Laboratory data

Measurements on Ge (at 10600 nm) yield a refractive index of 4.02.
Measurements on Fe2O3 (R-3c, at 589 nm, hematite, along c) yield a refractive index of 2.93.
Measurements on CaF2 (Yb-doped) yield a refractive index of 1.43.
By experiment, one obtains for Al2O3 (at 589 nm, hexagonal) a refractive index of 1.76.
By experiment, one obtains for Sr2Nb2O7 (at 589 nm, greatest principal value) a refractive index of 2.17.
By experiment, one obtains for S (at 589 nm, orthorhombic, least principal value) a refractive index of 1.951.
Measurements on K8CaSi10O25 (at 589 nm, along c) yield a refractive index of 1.537.
Measurements on TaSi2 (P6222, at 1549.8 nm, C40, in the basal plane) yield a refractive index of 2.468.
By experiment, one obtains for KCl (at 10000 nm) a refractive index of 1.457.
Measurements on ZrSiO4 (I41/amd, at 589 nm, zircon, average index) yield a refractive index of 1.95.
Measurements on SiO2 (at 589 nm, moganite, mean index) yield a refractive index of 1.52.
Measurements on KH2PO4 (at 632.8 nm, along c) yield a refractive index of 1.4684.
Measurements on Cu (at 589.3 nm) yield a refractive index of 0.64.
Measurements on KI (Tl-doped scintillator) yield a refractive index of 1.71.
By experiment, one obtains for KAlSiO4 (at 589 nm, synthetic, orthorhombic, middle principal value) a refractive index of 1.536.
By experiment, one obtains for LiNbO3 (at 1064 nm, in the basal plane) a refractive index of 2.234.
By experiment, one obtains for NH4(UO2)2(OH)4F (at 589 nm, middle principal value) a refractive index of 1.771.
By experiment, one obtains for KAlSi3O8 (at 589 nm, orthoclase, average over directions) a refractive index of 1.525.
Measurements on Na2Al2Si3O10(H2O)2 (at 589 nm, natrolite) yield a refractive index of 1.49.
By experiment, one obtains for MgF2 (at 400 nm, in the basal plane) a refractive index of 1.384.
By experiment, one obtains for Gd2(MoO4)3 (at 1064 nm, least principal value) a refractive index of 1.8141.
By experiment, one obtains for CaSO4 (at 589 nm, orthorhombic, middle principal value, 298 K) a refractive index of 1.5755.
By experiment, one obtains for CaTiSiO5 (C2/c, at 656.3 nm, titanite, least principal value) a refractive index of 1.8721.
Measurements on Pb3O4 (at 589 nm) yield a refractive index of 2.42.